Measured properties

formula & method & resistivity [μΩ cm] \\
\hline
Rb (273 K) & experiment & 12 \\
PtSi & experiment & 30 \\
MoSi2 (tetragonal, approximate) & experiment & 15 \\
Au (293 K) & experiment & 2.2 \\
W (bulk value) & experiment & 5.5 \\
K (293 K) & experiment & 7.1 \\
Ti (298 K) & experiment & 42 \\
Cs (293 K) & experiment & 21 \\